{"formula": "Zn2SiO4 (at 589 nm, willemite, in the basal plane, 298 K)", "source": "measured", "refractive index": 1.694}
{"formula": "Co(UO2)2(AsO4)2(H2O)8 (at 589 nm, metakirchheimerite, middle principal value)", "source": "measured", "refractive index": 1.643}
{"formula": "KI (at 405 nm)", "source": "measured", "refractive index": 1.7184}
{"formula": "SiO2 (at 589 nm, tridymite, greatest principal value)", "source": "measured", "refractive index": 1.471}
{"formula": "Y2SiO5 (at 420 nm)", "source": "measured", "refractive index": 1.8}
{"formula": "CuSiF6(H2O)6 (at 589 nm, in the basal plane)", "source": "measured", "refractive index": 1.4092}
{"formula": "AsSe (amorphous, film, at 1240 nm, annealed at 150 C)", "source": "measured", "refractive index": 2.7}
{"formula": "Au (at 800 nm)", "source": "measured", "refractive index": 0.149}
{"formula": "K2Mg(SO4)2(H2O)6 (at 589 nm, monoclinic, least principal value)", "source": "measured", "refractive index": 1.461}
{"formula": "MnCO3 (at 589 nm, rhodochrosite, along c)", "source": "measured", "refractive index": 1.597}
{"formula": "Nd2(SO4)3(H2O)8 (at 589 nm, monoclinic, greatest principal value)", "source": "measured", "refractive index": 1.56}
{"formula": "CuBr (at 632 nm)", "source": "measured", "refractive index": 2.1}
{"formula": "Al5(SO4)(PO4)(OH)10(H2O)8 (at 589 nm, hotsonite, greatest principal value)", "source": "measured", "refractive index": 1.521}
{"formula": "RbIn(SO4)2(H2O)12 (at 486.1 nm, alum)", "source": "measured", "refractive index": 1.4696}
{"formula": "Na5P3O10(H2O)6 (at 589 nm, greatest principal value)", "source": "measured", "refractive index": 1.482}
{"formula": "Cd (at 589 nm, 298 K)", "source": "measured", "refractive index": 1.13}
{"formula": "In (at 633 nm)", "source": "measured", "refractive index": 1.03}
{"formula": "Be3Al2(SiO3)6 (at 589 nm, least principal value)", "source": "measured", "refractive index": 1.594}
{"formula": "SiO2 (at 589 nm, coesite, mean refractive index of birefringent crystal)", "source": "measured", "refractive index": 1.59}
{"formula": "NH4H2PO4 (at 404.656 nm, relative to air, in the basal plane, 298 K)", "source": "measured", "refractive index": 1.5397}
{"formula": "KAl3Si3O10(OH)2 (at 589 nm, muscovite, middle principal value)", "source": "measured", "refractive index": 1.6003}
{"formula": "TlClO4 (at 589 nm, middle principal value)", "source": "measured", "refractive index": 1.6445}
{"formula": "LiNb0.19Ta0.81O3 (at 850 nm, in the basal plane, 293 K)", "source": "measured", "refractive index": 2.1666}
{"formula": "AgI (at 589 nm)", "source": "measured", "refractive index": 2.202}